[measured] KThF5 (at 589 nm, middle principal value): refractive index = 1.475
[measured] Mg3La2(NO3)12(H2O)24 (at 589 nm, greatest principal value): refractive index = 1.522
[measured] Be3Al2Si6O18 (at 589 nm, beryl, golden beryl, along c): refractive index = 1.57
[measured] Al2O3 (amorphous, film, at 550 nm, electron beam evaporated, substrate at 300 C): refractive index = 1.63
[measured] SiO2 (amorphous, fused silica): refractive index = 1.46
[measured] RbClO4 (at 589 nm, greatest principal value, 298 K): refractive index = 1.4731
[measured] BaTiO3 (at 630 nm, uniaxial polymorph, in the basal plane): refractive index = 2.416
[measured] MgSO4(H2O)7 (at 226 nm, least principal value, 293 K): refractive index = 1.499
[measured] Tb3Ga5O12 (at 830 nm, 300 K): refractive index = 1.967
[measured] GdF3 (film, at 193 nm): refractive index = 1.68
[measured] NaF (at 15000 nm): refractive index = 1.09
[measured] MgSO4(H2O)7 (at 589 nm, orthorhombic, middle principal value): refractive index = 1.4554
[measured] CaB2Si2O8 (at 589 nm, danburite, middle principal value): refractive index = 1.633
[measured] AlPO4(H2O)2 (at 589 nm, variscite, greatest principal value): refractive index = 1.594
[measured] CaBe(PO4)F (P21/c, at 589 nm, herderite, least principal value): refractive index = 1.556
[measured] CaAl2Si2O8(H2O)4 (at 589 nm, gismondine, approximate value, middle principal value): refractive index = 1.54